Values from experiment

## ZrO2 (ceramic, monoclinic, mean up to the stated temperature)
Measured results
linear thermal expansion coefficient: 7.7 10⁻⁶/K

## CaAl2O4 (monoclinic, 273 to 1073 K)
Measured results
linear thermal expansion coefficient: 6.5 10⁻⁶/K